Measured properties

By experiment, one obtains for MgF2 (298.15 K) a heat capacity of 62 J/(mol K).
By experiment, one obtains for CaSiO3 (wollastonite, mean over range, 273 to 373 K) a heat capacity of 90 J/(mol K).
By experiment, one obtains for NH4H2PO4 (298 K) a heat capacity of 142 J/(mol K).
Measurements on Pd (Fm-3m, fcc) yield a heat capacity of 26 J/(mol K).
By experiment, one obtains for Si3N4 (ceramic, engineering ceramic, approximate) a heat capacity of 88 J/(mol K).
By experiment, one obtains for La(NO3)3(H2O)6 (P-1, triclinic, 298 K) a heat capacity of 421 J/(mol K).
Measurements on LiClO4 (298.15 K) yield a heat capacity of 105 J/(mol K).
Measurements on ZnS (polycrystal, CVD standard grade, mixed cubic and hexagonal) yield a heat capacity of 48 J/(mol K).